Laboratory data

SmPr2S4 (I-43d, Th3P4 type) was studied experimentally, and its unit cell equals a = 8.644 Å. As measured, Y0.5Ce1.5PbSi2S8 (trigonal) is found to have a unit cell of a = 8.988 Å. As measured, PbLi(PO3)3 is found to have a unit cell of a = 7.245 Å, b = 7.409 Å, c = 6.795 Å. As measured, Ge40.0Te5.3I8 (clathrate-I, bulk not uniform, Te/Ge-ordered domains) is found to have a unit cell of a = 10.815 Å. Y1.32Pb1.68Ge1.67Se7 (hexagonal) was studied experimentally, and its unit cell equals a = 10.394 Å, c = 6.636 Å. As measured, Fe5(PO4)3(OH)5 (rockbridgeite) is found to have a unit cell of a = 13.846 Å, b = 16.782 Å, c = 5.185 Å. As measured, SrNdCrO4 (I4/mmm, K2NiF4 type) is found to have a unit cell of a = 3.842 Å, c = 12.338 Å. As measured, CuSmS2 (monoclinic) is found to have a unit cell of b = 6.79 Å, c = 7.1 Å. TiO1.2 (orthorhombic, phase stable below 820 C) was studied experimentally, and its unit cell equals a = 2.981 Å, b = 9.086 Å, c = 3.986 Å. Tl0.409Rb0.409Fe1.563Se2 (I4/m, powder, I4/m Fe-vacancy-ordered 245 phase, majority phase in phase-separated crystals, along c, 400 K) was studied experimentally, and its unit cell equals c = 14.355 Å. As measured, Fe (Fm-3m, γ, fcc) is found to have a unit cell of a = 3.64 Å. Pt5Cd21 (γ-brass) was studied experimentally, and its unit cell equals a = 9.88 Å.